KCl (intrinsic, anion vacancies, for Cl) by measurement -> activation energy of ionic conduction 2.36 eV
Li14Zn(GeO4)4 (for Li) by measurement -> activation energy of ionic conduction 0.64 eV
SiO2 (amorphous, film, from drift mobility of impurity ions in thermal oxide, for Li) by measurement -> activation energy of ionic conduction 0.47 eV
(ZrO2)0.97(Y2O3)0.03 (ceramic, bulk (grain interior) contribution, for O) by measurement -> activation energy of ionic conduction 0.83 eV
BaCe0.4Zr0.4Gd0.1Dy0.1O3 (ceramic, total conductivity, wet hydrogen, oxygen-deficient, for H) by measurement -> activation energy of ionic conduction 0.41 eV
Na7Sb6O18F (cubic, for Na) by measurement -> activation energy of ionic conduction 0.35 eV
La0.9Sr0.1Ga0.7Al0.1Mg0.2O2.85 (ceramic, perovskite, from total electrical conductivity, for O) by measurement -> activation energy of ionic conduction 1.23 eV
Li78Ge11S61 (amorphous, film, 78Li2S-22GeS2 glass, pulsed laser deposited, for Li) by measurement -> activation energy of ionic conduction 0.44 eV
CsBr (polycrystal, 613 to 893 K) by measurement -> activation energy of ionic conduction 1.15 eV
Na3.4Zr1.6Sc0.4Si2PO12 (for Na) by measurement -> activation energy of ionic conduction 0.26 eV
LiI (polycrystal, high-temperature region, 523 to 623 K) by measurement -> activation energy of ionic conduction 0.92 eV
Ce0.8Sm0.18Ba0.02O1.89 (ceramic, total conductivity in air, oxygen content nominal, for O, 623 to 873 K) by measurement -> activation energy of ionic conduction 0.79 eV